Laboratory data

formula	unit cell (measured)
N2H4(HBr) (monoclinic)	a = 12.85 Å, b = 4.54 Å, c = 11.94 Å